Experiment gives InSb an electron mass of 0.016 m_e.
Experiment gives PbSe (band curvature mass, transverse, 298 K) an electron mass of 0.05 m_e.
Experiments find that HgTe (F-43m, zincblende) has an electron mass of 0.03 m_e.
Experiments find that SiC (P63mc, 4H, along M-Γ) has an electron mass of 0.58 m_e.
Experiment gives GaN (300 K) an electron mass of 0.19 m_e.
Experiments find that Ge (diamond, longitudinal) has an electron mass of 1.57 m_e.
Experiments find that GaN (P63mc, wurtzite, anisotropy neglected) has an electron mass of 0.22 m_e.
Experiments find that Ge (L-point minimum, transverse) has an electron mass of 0.082 m_e.
Experiment gives SiC (4H, along M-K) an electron mass of 0.31 m_e.
Experiment gives InSb (band edge) an electron mass of 0.0139 m_e.
Experiments find that Ga0.95In0.05N0.021As0.979 (film, 1.7e+19 carriers per cm³, n-type, at Fermi level, 298 K) has an electron mass of 0.17 m_e.
Experiments find that Ge (mean of anisotropic masses, single valley) has an electron mass of 0.22 m_e.
Experiment gives GaAs (F-43m, zincblende, density-of-states average) an electron mass of 0.067 m_e.
Experiment gives SiC (F-43m, 3C) an electron mass of 0.37 m_e.
Experiment gives ZnTe (F-43m, zincblende) an electron mass of 0.124 m_e.
Experiments find that Cd3As2 (8.3e+18 carriers per cm³, cyclotron mass at the Fermi surface, transverse) has an electron mass of 0.065 m_e.